Values from experiment

Q: What reflectance has been measured for Cu5AgPbS4 (at 400 nm, furutobeite, R2 polarisation)?
A: 34.2 %.

Task: give the experimental result for PtSn (P63/mmc, at 580 nm, niggliite, R1, lower of two polarisations, natural mineral).
Answer: reflectance 45 %

Task: give the experimental result for Ag2ZnSnS4 (at 700 nm, pirquitasite, R2, natural Fe-bearing grain).
Answer: reflectance 20.1 %

Q: What reflectance has been measured for Ni9Sb2S8 (P4/mmm, at 640 nm, tučekite, R1, polished section, natural mineral with minor Fe, Co)?
A: 49.9 %.

Task: give the experimental result for NiAs2 (pararammelsbergite, white light (3050 K source), relative to pyrite 54.5%, mean over orientations, 298 K).
Answer: reflectance 61 %

Task: give the experimental result for Cu3As (I-43d, at 640 nm, domeykite).
Answer: reflectance 53.7 %

Task: give the experimental result for As2S3 (amorphous, at 25000 nm).
Answer: reflectance 9 %

Task: give the experimental result for NiAs2 (Pbca, at 400 nm, pararammelsbergite, R2 of anisotropic section).
Answer: reflectance 58.7 %

Q: What reflectance has been measured for CaWO4 (I41/a, scheelite, white light)?
A: 10 %.

Task: give the experimental result for Au (at 257 nm).
Answer: reflectance 28 %

Task: give the experimental result for CuInS2 (at 640 nm, roquesite, R2, polished section).
Answer: reflectance 22.6 %

Q: What reflectance has been measured for CuFeS2 (at 540 nm, chalcopyrite, minimum)?
A: 35 %.

Q: What reflectance has been measured for PbTeCl2 (at 700 nm, kolarite, R1, minimum)?
A: 28.6 %.

Q: What reflectance has been measured for Rh (film, at 2000 nm, normal incidence, mirror coating)?
A: 91.4 %.

Task: give the experimental result for Cr (at 1000 nm, polished, near-normal incidence).
Answer: reflectance 57 %

Q: What reflectance has been measured for Cu3AsS4 (at 624 nm, luzonite, natural mineral, As partly replaced by Sb, along c)?
A: 30.4 %.

Q: What reflectance has been measured for Cu (film, at 650 nm)?
A: 96.6 %.

Task: give the experimental result for Fe (at 600 nm).
Answer: reflectance 64.6 %

Task: give the experimental result for MgFe2O4 (at 470 nm, magnesioferrite, natural mineral, may contain Fe2+, Mn, Al, Ti).
Answer: reflectance 18.8 %

Q: What reflectance has been measured for Ni (at 600 nm, polished, near-normal incidence)?
A: 64.5 %.

Task: give the experimental result for Cu5FeS4 (at 600 nm, bornite, mean over measurements, unpolarised, polished ore).
Answer: reflectance 21.6 %

Task: give the experimental result for Be (at 1000 nm, polished, near-normal incidence).
Answer: reflectance 54.5 %

Q: What reflectance has been measured for NaF (at 26000 nm, polished surface)?
A: 47 %.

Task: give the experimental result for Ag2ZnSnS4 (at 420 nm, pirquitasite, R1, natural Fe-bearing grain).
Answer: reflectance 24.6 %

Task: give the experimental result for SiC (at 589 nm).
Answer: reflectance 20.1 %

Task: give the experimental result for PtSb0.73Bi0.27 (at 640 nm, stumpflite, R1, polished section).
Answer: reflectance 63.6 %

Q: What reflectance has been measured for Si (at 413 nm)?
A: 46.1 %.

Q: What reflectance has been measured for W (at 187.8 nm)?
A: 63.1 %.

Q: What reflectance has been measured for MoS2 (at 600 nm, molybdenite, minimum)?
A: 20 %.

Task: give the experimental result for FeAsS (at 400 nm, arsenopyrite, mean over grains, unpolarised, in air).
Answer: reflectance 51.5 %

Q: What reflectance has been measured for Ag (film, at 10000 nm, freshly evaporated)?
A: 98.9 %.

Task: give the experimental result for FeAsS (at 640 nm, arsenopyrite, along a).
Answer: reflectance 53.6 %